formula, source, density [g/cm³]
"BeAl2O4 (Pnma, chrysoberyl)", experimental, 3.8
"Sr2SnS4 (orthorhombic, alternative orthorhombic cell)", experimental, 3.7
"Ba3Cu2Fe24O41 (P63/mmc, Z-type hexaferrite)", experimental, 5.4
"Pr2SiO4Te (β, monoclinic, calculated from X-ray cell)", experimental, 6
LiGe (I41/a), experimental, 3.8
ZnS (Irtran-2), experimental, 4.1
"FeCr2O4 (Fd-3m, spinel, calculated from cell)", experimental, 5.1
"CdO (Fm-3m, halite type)", experimental, 8.2
CaAl2Si4O12(H2O)4 (laumontite), experimental, 2.3
"AgAlSe2 (I-42d, chalcopyrite, 298 K)", experimental, 5
"MgCaAl2(PO4)2(OH)4(H2O)7 (angastonite, triclinic, 298 K)", experimental, 2.5
"Ca2SiO4 (α'H, high-temperature polymorph)", experimental, 3.1
"CuFeS2 (tetragonal, experimental density)", experimental, 4.2
"Ti2S3 (hexagonal, theoretical density)", experimental, 3.7
Al2O3 (sapphire), experimental, 4
"Si3N4 (α, hexagonal, theoretical density)", experimental, 3.2
CdGeP2 (298 K), experimental, 4.7
CuPb(TeO3)2(H2O) (choloalite), experimental, 6.4
"Li2S (Fm-3m, fluorite)", experimental, 1.6
Np2S3, experimental, 8.8
"SiO2 (high quartz (hexagonal; α-quartz in source), high-temperature form, stable 573-870 C)", experimental, 2.5
"K2Ca2Mg(SO4)4(H2O)2 (polyhalite, from specific gravity)", experimental, 2.8
"FeS2 (Pa-3, pyrite, calculated from X-ray cell)", experimental, 5
"Be3Al2Si6O18 (P6/mcc, beryl)", experimental, 2.7